Q: What hyperfine field has been measured for Fe0.52Rh0.48 (Pm-3m, CsCl type, Fe on Rh sites (FeII), for Fe)?
A: 384 kOe.